Laboratory data

## Ta4SiTe4 (Pbam, shortest of several, for Ta-Ta)
Measured results
bond length: 3 Å

## AlSi2O5(OH) (P-1, pyrophyllite-1Tc, mean, for Al-O)
Measured results
bond length: 1.9 Å

## Sn2(PO4)OH (mean over PO4 tetrahedra, for P-O)
Measured results
bond length: 1.5 Å

## Tl (P63/mmc, α, hcp, for Tl-Tl, 298 K)
Measured results
bond length: 3.4 Å

## AuXe4(Sb2F11)2 (for Au-Xe)
Measured results
bond length: 2.7 Å

## KMnCl3(H2O)2 (P-1, shorter of two Mn-O distances, for Mn-O)
Measured results
bond length: 2.2 Å

## XeF5PtF6 (mean within XeF5+ cation, for Xe-F)
Measured results
bond length: 1.9 Å

## Na0.8Ti4O8 (C2/m, shortest Ti(1)-O distance, for Ti-O)
Measured results
bond length: 1.7 Å